Values from experiment

composition, source, density [g/cm³]
LiBO2(H2O)2 (orthorhombic), lab-measured, 1.8
(NH4)2SO4 (288 to 298 K), lab-measured, 1.8
TiCl2 (298 K), lab-measured, 3.1
"Al2O3 (fiber, 298 K)", lab-measured, 4
Co (293 K), lab-measured, 8.8
Mn (293 K), lab-measured, 7.4
"Cs (bcc, 293 K)", lab-measured, 1.9
"NH4Cl (solid, cubic crystal system)", lab-measured, 1.5